{"formula": "ZnO (density-of-states)", "source": "lab-measured", "electron mass [m_e]": 0.28}
{"formula": "InSb (at liquid helium temperature)", "source": "lab-measured", "electron mass [m_e]": 0.013}
{"formula": "AgBr (polaron mass, millimetre-wave frequencies, 18 K)", "source": "lab-measured", "electron mass [m_e]": 0.27}
{"formula": "ZnS (derived from analysis of Al donor absorption spectrum)", "source": "lab-measured", "electron mass [m_e]": 0.34}
{"formula": "Si (cyclotron mass, magnetic field along [111], 4.2 K)", "source": "lab-measured", "electron mass [m_e]": 0.29}
{"formula": "GaN (P63mc, wurtzite)", "source": "lab-measured", "electron mass [m_e]": 0.18}
{"formula": "InP", "source": "lab-measured", "electron mass [m_e]": 0.082}
{"formula": "Si (conductivity mass, average over principal components)", "source": "lab-measured", "electron mass [m_e]": 0.26}
{"formula": "GaSb", "source": "lab-measured", "electron mass [m_e]": 0.0412}
{"formula": "Ag2Se (in equilibrium with silver)", "source": "lab-measured", "electron mass [m_e]": 0.19}
{"formula": "Si (Fd-3m, diamond, transverse)", "source": "lab-measured", "electron mass [m_e]": 0.191}
{"formula": "ZnS (F-43m, zincblende)", "source": "lab-measured", "electron mass [m_e]": 0.34}
{"formula": "Zn2SnO4", "source": "lab-measured", "electron mass [m_e]": 0.23}
{"formula": "Ge (7.7e+18 carriers per cm³, n-type, P-doped, cyclotron mass at Fermi level, transverse, 1.6 to 35 K)", "source": "lab-measured", "electron mass [m_e]": 0.08}
{"formula": "SiC (6H, n-type, from plasmon frequency, in the basal plane)", "source": "lab-measured", "electron mass [m_e]": 0.35}
{"formula": "CdSe (298 K)", "source": "lab-measured", "electron mass [m_e]": 0.14}
{"formula": "GaP (n-type, transverse)", "source": "lab-measured", "electron mass [m_e]": 0.25}
{"formula": "InAs (from low-temperature measurements)", "source": "lab-measured", "electron mass [m_e]": 0.023}
{"formula": "KTaO3 (density-of-states, degenerate n-type)", "source": "lab-measured", "electron mass [m_e]": 0.5}
{"formula": "InSb", "source": "lab-measured", "electron mass [m_e]": 0.0133}
{"formula": "CdS (hexagonal, from low-temperature measurements)", "source": "lab-measured", "electron mass [m_e]": 0.21}
{"formula": "ZnS (300 K)", "source": "lab-measured", "electron mass [m_e]": 0.28}
{"formula": "CuCl (F-43m, zinc blende)", "source": "lab-measured", "electron mass [m_e]": 0.43}
{"formula": "InP (F-43m, zincblende, density-of-states, 77 K)", "source": "lab-measured", "electron mass [m_e]": 0.077}